Experiments find that InSb (direct, magnetoabsorption, 4 K) has a band gap of 0.24 eV.
Experiment gives GaN (298 K) a band gap of 3.45 eV.
Experiments find that Sr2Nb2O7 (layered perovskite) has a band gap of 3.9 eV.
Experiment gives ReSi1.75 (monoclinic, indirect) a band gap of 0.12 eV.
Experiments find that AgBr (indirect) has a band gap of 2.69 eV.
Experiments find that CuTlTe2 has a band gap of 0.9 eV.
Experiment gives GeO2 (hexagonal, quartz type) a band gap of 6.6 eV.
Experiments find that GaAs (direct, high purity, 298 K) has a band gap of 1.42 eV.
Experiments find that SnS (film, orthorhombic, indirect, chemical bath deposited at 20-50 °C) has a band gap of 1.15 eV.
Experiment gives Cu3AsS4 (enargite) a band gap of 1.3 eV.
Experiments find that ZnO has a band gap of 3.24 eV.
Experiment gives AgGaS2 (I-42d, chalcopyrite) a band gap of 2.55 eV.